Values from experiment

[measured] Ti2AlC (MAX phase): unit cell = a = 3.04 Å, c = 13.6 Å
[measured] CdGeO3 (orthorhombic, Pbnm setting): unit cell = a = 5.21 Å, b = 5.26 Å, c = 7.43 Å
[measured] Nd3Co10Ni3B2 (P6/mmm, 298 K): unit cell = a = 5.06 Å, c = 10.85 Å
[measured] Cu2SnS3 (monoclinic, cell with tripled c): unit cell = a = 6.64 Å, b = 11.53 Å, c = 19.91 Å
[measured] NiP2 (monoclinic, NiP2 type, annealed at 700 C, with Ni5P4): unit cell = b = 5.62 Å
[measured] Cs2VF6 (P63mc, hexagonal K2MnF6 type): unit cell = a = 6.28 Å, c = 10.08 Å
[measured] KClF4 (I4/mcm, KBrF4 type): unit cell = a = 6.18 Å, c = 10.94 Å
[measured] Pb3(PS4)I1.75Te0.625 (R-3): unit cell = a = 9.49 Å, c = 46.19 Å
[measured] BaFe12O19 (M phase (hexagonal)): unit cell = a = 5.89 Å, c = 23.2 Å
[measured] Bi4Ti3O12 (Aurivillius, Fmmm): unit cell = a = 5.4 Å, b = 5.44 Å, c = 32.79 Å
[measured] ZnSb (orthorhombic): unit cell = a = 6.22 Å, b = 7.74 Å, c = 8.12 Å
[measured] V: unit cell = a = 3.02 Å
[measured] TlCu5SbS2 (rohaite): unit cell = a = 7.6 Å, b = 3.8 Å, c = 20.99 Å
[measured] KAl2(AlSi3O10)(OH)2 (muscovite): unit cell = a = 5.19 Å, b = 9 Å, c = 20 Å
[measured] Pb(Mn0.02Nb0.04Zr0.4888Ti0.4512)O3 (film, perovskite, tetragonal cell assumed, near morphotropic boundary, on SrRuO3/Pt/Ti/SiO2/Si): unit cell = a = 4.07 Å, c = 4.07 Å
[measured] SmHg3 (P63/mmc, Ni3Sn type): unit cell = a = 6.63 Å
[measured] DyAl2 (Fd-3m, Cu2Mg type): unit cell = a = 7.84 Å
[measured] UPt3 (hcp): unit cell = a = 5.76 Å, c = 4.9 Å
[measured] Ga2S3 (β, ordered wurtzite type): unit cell = a = 6.38 Å, c = 18.09 Å
[measured] Bi2.2Sr2Ca0.8Cu2O8 (orthorhombic, unspecified oxygen excess): unit cell = a = 5.41 Å, b = 5.42 Å, c = 30.89 Å
[measured] Ba3Sb4.66S10: unit cell = a = 8.96 Å, b = 8.23 Å, c = 26.76 Å
[measured] BaCuSb (P63/mmc, BeZrSi type): unit cell = a = 4.61 Å, c = 9.41 Å
[measured] Al6(BO3)5F3 (P63/m, jeremejevite): unit cell = a = 8.56 Å, c = 8.18 Å
[measured] KNbO3 (cubic): unit cell = a = 4.02 Å
[measured] K4Pt2(P2O5H2)4Cl2(H2O)2: unit cell = a = 9.43 Å, b = 9.53 Å, c = 8.74 Å
[measured] Dy2CoGa8 (P4/mmm, Ho2CoGa8 type): unit cell = a = 4.22 Å, c = 10.99 Å
[measured] RhSi (B31): unit cell = b = 3.06 Å
[measured] Ca(IO3)2 (lautarite): unit cell = a = 7.19 Å, b = 11.4 Å, c = 7.33 Å
[measured] ThS2.5 (tetragonal): unit cell = a = 5.43 Å, c = 10.15 Å
[measured] YBa2Cu3O7 (film, oxygen content 7-δ, δ not stated; unirradiated epitaxial film): unit cell = c = 11.68 Å
[measured] Na8UW10O36(H2O)30 (unique axis c, gamma 96.0 deg): unit cell = a = 18.14 Å, b = 18.51 Å, c = 18.6 Å
[measured] MnB4 (monoclinic): unit cell = a = 5.5 Å, b = 5.37 Å, c = 2.95 Å